Al2O3 ((10-10) face, sapphire, fault vector 1/3<10-10>) was studied experimentally, and its stacking-fault energy equals 0.4 J/m².
As measured, AlN (P63mc, (0001) face, wurtzite, basal-plane fault) is found to have a stacking-fault energy of 0.22 J/m².
As measured, CrCoNi (fcc) is found to have a stacking-fault energy of 0.022 J/m².
As measured, GaP (F-43m, zincblende) is found to have a stacking-fault energy of 0.043 J/m².
Cu (Fm-3m, fcc) was studied experimentally, and its stacking-fault energy equals 0.04 J/m².
As measured, GaAs is found to have a stacking-fault energy of 0.048 J/m².
As measured, AlN (P63mc, wurtzite, basal-plane intrinsic I2 fault) is found to have a stacking-fault energy of 0.22 J/m².
Ni (fcc, intrinsic, {111} plane) was studied experimentally, and its stacking-fault energy equals 0.125 J/m².
As measured, ZnSe (F-43m, zincblende, intrinsic) is found to have a stacking-fault energy of 0.013 J/m².
As measured, Ni76Al24 (complex stacking fault, from dislocation dissociation width) is found to have a stacking-fault energy of 0.206 J/m².
As measured, Ni74.3Al24.7Ta1 (complex stacking fault, from dislocation dissociation width) is found to have a stacking-fault energy of 0.352 J/m².
Cu0.95Al0.05 (approximate value, 2.2 wt% Al) was studied experimentally, and its stacking-fault energy equals 0.025 J/m².